Reported measurements

| compound | Debye temperature [K], experimental |
|---|---|
| Zn (from measured elastic constants, elastic) | 327 |
| CdSe | 180 |
| Bi (from heat capacity near half the Debye temperature, calorimetric) | 120 |
| Mg (from measurements near half the Debye temperature) | 330 |